Reported measurements

(H3O)2(UO2)2(PO4)2(H2O)6 (P4/nmm, chernikovite, from X-ray cell) | experimental | density 3.27 g/cm³